| formula | unit cell, lab-measured |
|---|---|
| Sn (tetragonal, 293 K) | a = 5.82 Å, c = 3.18 Å |
| V3Pd (Pm-3n, A15) | a = 4.828 Å |
| Cs2TeO3 (P321) | a = 6.79 Å, c = 7.972 Å |
| Ta2N (P63/mmc, W2C type) | a = 3.042 Å, c = 4.923 Å |
| UAl0.75Fe1.25 (P63/mmc, MgZn2 type (C14)) | c = 7.99 Å |
| FeAlPO5 (monoclinic) | a = 7.141 Å |
| Li5Sn2 (R-3m) | a = 4.74 Å, c = 19.85 Å |
| ZnTiO3 (R-3, ilmenite) | a = 5.079 Å, c = 13.927 Å |
| ZnS (P63mc, 4H) | a = 3.823 Å, c = 12.52 Å |
| GeSe0.35Te0.65 (cubic, 908 K) | a = 5.919 Å |
| MgSiO3 (clinoenstatite) | a = 9.607 Å, b = 8.815 Å, c = 5.169 Å |
| Cs9InO4 (I4/mcm, 293 K) | a = 15.517 Å, c = 12.9 Å |
| Sb (gray) | a = 4.307 Å, c = 11.273 Å |
| KAl(H2O)6(SO4)2(H2O)5 (kalinite) | a = 19.92 Å, b = 9.27 Å, c = 8.304 Å |
| (Xe2F3)(AsF6) | a = 15.443 Å, b = 8.678 Å, c = 20.888 Å |
| KMg3AlSi3O10(OH)2 (phlogopite-1M, 298 K) | a = 5.33 Å, b = 9.23 Å, c = 10.26 Å |